Measured properties

Q: What reflectance has been measured for Ag (film, at 600 nm, freshly evaporated mirror coating, normal incidence)?
A: 98.6 %.

Task: give the experimental result for Fe (at 625 nm, mean of natural iron samples, polished section).
Answer: reflectance 53.7 %

Task: give the experimental result for Rh (film, at 200.3 nm, about 18° incidence, 30 nm thick evaporated film, 298 K).
Answer: reflectance 44.5 %

Task: give the experimental result for CuS (P63/mmc, at 589 nm, covellite, in the basal plane).
Answer: reflectance 4.5 %

Task: give the experimental result for Cu9S5 (at 1000 nm, digenite, mean over natural samples, polished section, unpolarised).
Answer: reflectance 15 %

Task: give the experimental result for Si (amorphous, film, at 250 nm, glow discharge, deposited at 400 C).
Answer: reflectance 65 %

Q: What reflectance has been measured for CoAsS (Pca21, at 640 nm, cobaltite)?
A: 54.8 %.

Task: give the experimental result for Al (film, at 248 nm, 100 nm film on TaN).
Answer: reflectance 91 %

Task: give the experimental result for Au (film, at 650 nm, fresh vacuum-evaporated surface).
Answer: reflectance 95.5 %

Q: What reflectance has been measured for NiSb (at 546 nm, breithauptite, in air, polarised, higher principal reflectance R1)?
A: 48 %.

Q: What reflectance has been measured for Tl2S (R-3, at 470 nm, carlinite, R2, higher of the bireflectance pair)?
A: 41.3 %.

Q: What reflectance has been measured for PbS (at 1000 nm, galena, polished ore, in air, mean of many measurements)?
A: 37.4 %.